## MnSb (298 K)
Measured results
saturation magnetisation: 0.892 T

## Ni70Fe27B3 (Fm-3m, film, fcc)
Measured results
saturation magnetisation: 1 T

## Co2MnGe (Fm-3m, L21)
Measured results
saturation magnetisation: 1.259 T

## Fe4N (cubic, 298 K)
Measured results
saturation magnetisation: 1.89 T

## Fe0.737Si0.164Al0.099
Measured results
saturation magnetisation: 1.1 T

## Er3Fe5O12 (Ia-3d, garnet, 298 K)
Measured results
saturation magnetisation: 0.129 T

## Fe77Al2.14Ga0.84P8.4C5B4Si2.6 (amorphous)
Measured results
saturation magnetisation: 1.47 T

## Y3Fe4.75Sc0.25O12 (film)
Measured results
saturation magnetisation: 0.178 T